By experiment, one obtains for Ho (in the basal plane, 80 K) a thermal conductivity of 14 W/(m K).
By experiment, one obtains for Cu (ETP copper, 99.95% pure, 273.2 K) a thermal conductivity of 395 W/(m K).
By experiment, one obtains for Si3N4 (ceramic) a thermal conductivity of 24 W/(m K).
By experiment, one obtains for Fe (473 K) a thermal conductivity of 56.9 W/(m K).
Measurements on Si3N4 (ceramic, commercial sintered grade Nitrasil, 323 K) yield a thermal conductivity of 25 W/(m K).
By experiment, one obtains for KCl (from smoothed fit to data, 298 K) a thermal conductivity of 6.21 W/(m K).
Measurements on Ag (373 K) yield a thermal conductivity of 419 W/(m K).
Measurements on Al2O3 (sapphire, synthetic crystal, 50 K) yield a thermal conductivity of 6000 W/(m K).
By experiment, one obtains for MgSiO3 (ceramic, 3.2% porosity, 1200 K) a thermal conductivity of 2.2 W/(m K).
By experiment, one obtains for C (diamond, abrasive grain) a thermal conductivity of 2470 W/(m K).
By experiment, one obtains for K8Ga8Sn38 (Pm-3n, clathrate-I, 298 K) a thermal conductivity of 2 W/(m K).
By experiment, one obtains for H2O (ice, 200.15 K) a thermal conductivity of 3.08 W/(m K).